## RbO2 (II)
Experimental results
Curie-Weiss temperature: -12 K